Values from experiment

compound & method & linear thermal expansion coefficient [10⁻⁶/K] \\
\hline
Eu & experiment & 32 \\